When Pd (from infrared Drude fit) is measured, the plasma energy is 5.67 eV.